What is the bandgap of Hg₃Bi₂S₂Cl₈? It is 3.26 eV.

What is the bandgap of HoMo₆S₈? It has none, as it is a metal.